composition & method & Young's modulus [GPa] \\
\hline
Mo (293 K) & experiment & 309 \\
PbZr0.55Ti0.45O3 (ceramic, poled, E1 (E11)) & experiment & 75 \\
Cr (polycrystal, wire or filament) & experiment & 290 \\
Al2O3 (ceramic, sintered, about 5% porosity, 298 K) & experiment & 375 \\
Mo2C & experiment & 534 \\
AlN (ceramic, hot pressed, 973 K) & experiment & 343 \\
SiC (ceramic, commercial grade NL203, 298 K) & experiment & 451.6 \\
CrN (film, plasma enhanced magnetron sputtered coating) & experiment & 278 \\
Ni3Si2 & experiment & 166.77 \\
Al (773 K) & experiment & 49.9 \\
CaSO4 (anhydrite) & experiment & 87 \\
B4C (ceramic) & experiment & 462 \\
ZrSi2 (293 K) & experiment & 262.82 \\
CaF2 (polycrystal, hot-pressed) & experiment & 98.6 \\
Al2O3 (ceramic, 99.7% purity) & experiment & 380 \\
Al (polycrystal) & experiment & 77 \\
Cr (293 K) & experiment & 279.1 \\
Mg2Al4Si5O18 (ceramic, cordierite, commercial ceramic, density 2.40 g/cm3, zero porosity, 293 K) & experiment & 110 \\
Si (along [110]) & experiment & 171 \\
Ge (along [110], 300 K) & experiment & 138 \\
BeO (whisker, 298 K) & experiment & 357 \\
Ti (soft annealed) & experiment & 114.74 \\
Cr (bcc) & experiment & 295 \\
Al2O3 (ceramic, 99% alumina, bulk density 3.9 g/cm3) & experiment & 400 \\